Laboratory data

Task: give the experimental result for Na0.408Ca0.592Al1.592Si2.408O8 (at 589 nm, plagioclase (labradorite), low temperature modification, least principal value).
Answer: refractive index 1.5582

Task: give the experimental result for PbCrO4 (at 589 nm, crocoite, monoclinic, greatest principal value).
Answer: refractive index 2.66

Q: What refractive index has been measured for Ca2.36Na0.82K0.33Al5.58Si12.35O36(H2O)16.14 (levyne, in the basal plane)?
A: 1.489.

Q: What refractive index has been measured for As2S3 (amorphous, visible)?
A: 2.66.

Task: give the experimental result for Ce2(SO4)3(H2O)2 (at 589 nm, β, greatest principal value).
Answer: refractive index 1.66

Task: give the experimental result for Y(NO3)3(H2O)4 (at 589 nm, least principal value).
Answer: refractive index 1.42

Task: give the experimental result for Ag3AsS3 (R3c, at 632.8 nm, proustite, in the basal plane, 293 K).
Answer: refractive index 3.019

Q: What refractive index has been measured for LiH2PO3 (at 530 nm, least principal value)?
A: 1.57.

Q: What refractive index has been measured for LiGaO2 (at 620 nm, orthorhombic, along c)?
A: 1.7589.

Q: What refractive index has been measured for Nd0.05Gd0.95Al3(BO3)4 (at 1064.1 nm, in the basal plane)?
A: 1.7603.

Q: What refractive index has been measured for LiI (Eu-doped, 6Li isotope, at 470-485 nm)?
A: 1.96.

Q: What refractive index has been measured for Fe7Si8O22F2 (at 589 nm, middle principal value)?
A: 1.676.